Reported measurements

Researchers measured KMgF3 (perovskite, for Mg-F) and found that its bond length is 2 Å.